Experiment gives Ge (elastic) a Debye temperature of 375 K.

Experiments find that MoS2 (from heat capacity at T near half theta, calorimetric) has a Debye temperature of 290 K.

Experiment gives FeSe2 (low-temperature limit, calorimetric) a Debye temperature of 366 K.

Experiment gives Sb (measured at about half the Debye temperature) a Debye temperature of 211 K.

Experiment gives Gd (α, calorimetric) a Debye temperature of 152 K.

Experiments find that Ar (fcc, from entropy at T, at the zero-pressure volume, calorimetric, 83 K) has a Debye temperature of 68 K.

Experiment gives MnO (elastic, 298 K) a Debye temperature of 526 K.

Experiment gives CsAl(SO4)2(H2O)12 (Hill average, from room-temperature elastic constants, elastic, 298 K) a Debye temperature of 315 K.

Experiments find that ZnS (from room-temperature elastic constants, elastic, 298 K) has a Debye temperature of 306 K.

Experiment gives V3.15Si (calorimetric) a Debye temperature of 316 K.

Experiment gives Zr0.9Hf0.1Zn2 (Fd-3m, cubic Laves, MgCu2 type, calorimetric) a Debye temperature of 333 K.

Experiments find that Nb3Ir (A15) has a Debye temperature of 409 K.

Experiment gives Ba8Zn8Ge38 (calorimetric) a Debye temperature of 282 K.

Experiment gives C (Fd-3m, diamond, high-T fit to heat capacity near half the Debye temperature, calorimetric) a Debye temperature of 1890 K.

Experiments find that Ag (calorimetric) has a Debye temperature of 223 K.

Experiments find that Cu has a Debye temperature of 316 K.

Experiment gives Os (P63/mmc, hcp, 0 K) a Debye temperature of 500 K.

Experiments find that Ni (bulk value, not surface) has a Debye temperature of 390 K.

Experiments find that BP (F-43m, sphalerite, approximate) has a Debye temperature of 980 K.

Experiment gives Pt (low-temperature limit, calorimetric) a Debye temperature of 237 K.

Experiments find that Ti0.47V0.53 (Im-3m, β (bcc), from VRH-averaged elastic constants, elastic) has a Debye temperature of 355 K.

Experiment gives Eu2O2SO4 (powder, common value for Y, La and Eu compounds, +/-50 K, calorimetric) a Debye temperature of 360 K.

Experiments find that Pt (from Grüneisen resistance formula, resistivity) has a Debye temperature of 230 K.

Experiment gives Au (at T about half the Debye temperature, calorimetric) a Debye temperature of 180 K.

Experiment gives Fe0.92O (elastic, 298 K) a Debye temperature of 440 K.

Experiment gives Rh (resistivity) a Debye temperature of 370 K.

Experiment gives ZnS (elastic) a Debye temperature of 309 K.

Experiments find that Ti (α, hcp) has a Debye temperature of 426 K.

Experiment gives Cd2Re2O7 (α-pyrochlore) a Debye temperature of 458 K.

Experiment gives CaWO4 (from elastic constants extrapolated to 0 K, counting 2 ions (Ca, WO4) per formula unit, elastic, 0 K) a Debye temperature of 246 K.

Experiment gives K (Bloch-Grüneisen fit, high-temperature value (theta/3 to theta), resistivity) a Debye temperature of 110 K.

Experiments find that Fe (low-temperature limit, calorimetric) has a Debye temperature of 467 K.